Reported measurements

Q: What heat of fusion has been measured for Co(NO3)2(H2O)6?
A: 8.79 kcal/mol.

Q: What heat of fusion has been measured for H2O (ice, at the melting point)?
A: 1.43 kcal/mol.